Reported measurements

compound & method & magnetic order \\
\hline
Sr2Zn2Fe28O46 (X-type hexaferrite) & experiment & ferrimagnetic \\
Y3Fe4GaO12 (garnet) & experiment & ferrimagnetic \\
BiCu3Fe4O12 (A-site-ordered quadruple perovskite) & experiment & antiferromagnetic \\
ErFeO3 (Pnma, with weak ferromagnetic moment) & experiment & antiferromagnetic \\
NdNiSi2 (Cmcm, CeNiSi2 type) & experiment & ferromagnetic \\
FeBO3 (R-3c, calcite, easy-plane, with weak ferromagnetism) & experiment & antiferromagnetic \\
Co (low temperature) & experiment & ferromagnetic \\
CsMnCr(CN)6 & experiment & ferrimagnetic \\
UN1.59 (body-centred cubic) & experiment & antiferromagnetic \\
FeGeO3 (R-3, ilmenite type) & experiment & antiferromagnetic \\
MnBi & experiment & ferromagnetic \\
TbP (type II) & experiment & antiferromagnetic \\
NiFe2O4 (Fd-3m, inverse spinel, collinear Néel-type) & experiment & ferrimagnetic \\
Fe2O3 (R-3c, hematite, below Morin transition, moments along c) & experiment & antiferromagnetic \\
CsMnF3 (hexagonal, easy-plane, moments in basal plane) & experiment & antiferromagnetic \\
Mn2As0.20Sb0.80 (P4/nmm, Cu2Sb type, below exchange inversion, ferrimagnetic above) & experiment & antiferromagnetic \\
Ba0.84K0.16Fe2As2 (coexists with superconductivity below about 20 K) & experiment & antiferromagnetic \\
Nd2Fe15Co2 (R-3m, polycrystal, rhombohedral Th2Zn17 type) & experiment & ferromagnetic \\
TbFeO3 (Pnma, weak ferromagnetic moment) & experiment & antiferromagnetic \\
CsCoCl3 (collinear, ferromagnetic ab planes stacked antiferromagnetically along c, 4.2 K) & experiment & antiferromagnetic \\
NiTiO3 (R-3, ilmenite) & experiment & antiferromagnetic \\
Gd4.9Ti0.1Si2Ge2 (Pnma, polycrystal, orthorhombic Gd5Si4 type) & experiment & ferromagnetic \\
MnSb (P63/mmc, NiAs type) & experiment & ferromagnetic \\
Ce2NiCrO6 (hydrothermal, orthorhombic, from room-temperature hysteresis, 298 K) & experiment & ferromagnetic \\